Reported measurements

According to lab measurements, AgInSe2 has a formation enthalpy of -241.8 kJ/mol.

According to lab measurements, KAl3(OH)6(SO4)2 (alunite, 298 K) has a formation enthalpy of -5170 kJ/mol.

According to lab measurements, Rb2O2 (298 K) has a formation enthalpy of -472 kJ/mol.

In the laboratory, Yb(IO3)3 (298.15 K) shows a formation enthalpy of -1347 kJ/mol.